MnB2
Band gap: 0 eV

TiB
Band gap: 0 eV